Laboratory data

formula & method & bulk modulus [GPa] \\
\hline
InP & experiment & 71 \\
SiO2 (P42/mnm, stishovite (rutile type), isothermal, pressure derivative fixed at 6) & experiment & 292 \\
EuB6 (298 K) & experiment & 157 \\
LiI & experiment & 16.8 \\
Al (isotropic elastic moduli) & experiment & 82 \\
Cu (Rydberg-Vinet fit, updated ruby pressure scale, 300 K) & experiment & 133.1 \\
S & experiment & 7.7 \\
Si & experiment & 101 \\
ZnGa2O4 (Fd-3m, spinel) & experiment & 233 \\
Mg2SiO4 (β-phase) & experiment & 172 \\
Al (Fm-3m, fcc) & experiment & 78.9 \\
Mg3Al2(SiO4)3 (pyrope garnet, adiabatic) & experiment & 173 \\
Te (measurement temperature between 1 and 300 K) & experiment & 23 \\
Si (cubic) & experiment & 98.85 \\
MgO (isothermal, from equation-of-state fit, 300 K) & experiment & 160.2 \\
Al67Ti25Mn8 (Pm-3m, L1_2) & experiment & 74 \\
BaFe1.6Cr0.4As2 (tetragonal, Birch-Murnaghan fit with B0' = 4.0, 298 K) & experiment & 46.5 \\
InP & experiment & 72.7 \\
La & experiment & 26.8 \\
Ti0.667Al0.333 (P63/mmc, α2) & experiment & 125 \\
LuFe2O4 (P-1, powder, triclinic T1 low-pressure form, large uncertainty, ±38 GPa, 50 K) & experiment & 187 \\
Cs & experiment & 2.31 \\
Pd (Fm-3m, isothermal) & experiment & 189 \\
N (solid, isothermal) & experiment & 1.2 \\
CoFe2O4 (Fd-3m, inverse spinel, reciprocal of compressibility, 298 K) & experiment & 179.4 \\
Co2SiO4 (Pnma, olivine, adiabatic, Hill average of single-crystal constants, 298 K) & experiment & 148.2 \\
Th (cubic, from single-crystal elastic constants, 293 K) & experiment & 57.7 \\
CaF2 (Fm-3m, fluorite) & experiment & 86 \\
AlAsO4 & experiment & 36 \\
Pt (Fm-3m, isothermal) & experiment & 277 \\
Fe3Al (isothermal, 298 K) & experiment & 136 \\
MgO (approximate) & experiment & 164 \\